Measured properties

W (298 K) was studied experimentally, and its longitudinal speed of sound equals 5.2 km/s.
MgSiO3 (perovskite, isotropic aggregate from adiabatic single-crystal moduli, 298 K) was studied experimentally, and its longitudinal speed of sound equals 10.94 km/s.
ZnO (along c) was studied experimentally, and its longitudinal speed of sound equals 6.37 km/s.
CaSO4 (anhydrite, isotropic polycrystalline average) was studied experimentally, and its longitudinal speed of sound equals 5.64 km/s.
As measured, Ag3AsS3 (proustite, quasi-longitudinal, along [010], 293 K) is found to have a longitudinal speed of sound of 2.98 km/s.
As measured, Fe2SiO4 (Pnma, fayalite (olivine)) is found to have a longitudinal speed of sound of 6.64 km/s.
Fe (α, along [111], 293 K) was studied experimentally, and its longitudinal speed of sound equals 6.46 km/s.
MgO (along [110], 296 K) was studied experimentally, and its longitudinal speed of sound equals 9.9067 km/s.